Laboratory data

- KCl (298 K): heat capacity (experimental) 51.3 J/(mol K)
- PbCl2 (298 K): heat capacity (experimental) 77.8 J/(mol K)